Reported measurements

As measured, CaTiSiO5 (C2/c, at 589 nm, titanite, greatest principal value) is found to have a refractive index of 2.1.